compound	Curie-Weiss temperature (measured) [K]
Bi0.5Ca0.25Ba0.25Fe0.5Mn0.25Ti0.25O3 (ceramic, double perovskite, after increased pre-sintering)	-76
Tb0.1Y0.9Ni2B2C (in the basal plane)	14.71
Yb2Ni21B6	-17
PrO2 (face-centered cubic)	-105
AlDyNi4 (P6/mmm, polycrystal, CaCu5 type)	28
RbNiCl3	-130
LuFe6Ge6	112
Nd2(SO4)3(H2O)8 (powder, Curie-Weiss fit above about 70 K)	-45
Er (P63/mmc, hcp, paramagnetic Curie point)	40
Gd3Fe5O12 (amorphous)	-10
TbAu2Si2	-14
GdBa2Cu3O7 (ceramic, normal state, 315 mT, oxygen content given only as O(9-y))	-18
MnTeO3 (orthorhombic high-pressure form, MnSeO3 type)	-130
CrBr3	51
TbNiAl2 (Cmcm, polycrystal, MgCuAl2 type, Curie-Weiss fit above 50 K)	-6
Rh2MnPb (Fm-3m, L2_1)	348